When LaFe4Sb12 (2p3/2, for Fe) is measured, the core-level binding energy is 706.7 eV.
When C (diamond, 1s, relative to valence band top, for C) is measured, the core-level binding energy is 283.5 eV.
Researchers measured Si (2p, p-type, 4e19 cm-3 B, relative to Fermi level, for Si) and found that its core-level binding energy is 99 eV.
Researchers measured K3Rh(NO2)3Cl3 (2p3/2, for Cl) and found that its core-level binding energy is 198.8 eV.
Researchers measured Pr (5p, doublet not resolved, for Pr) and found that its core-level binding energy is 22.3 eV.
Researchers measured MnO2 (2p3/2, C 1s at 284.8 eV, for Mn) and found that its core-level binding energy is 642.2 eV.
Researchers measured Co (2s, for Co) and found that its core-level binding energy is 926 eV.
When As (3d, relative to valence band top, for As) is measured, the core-level binding energy is 41.7 eV.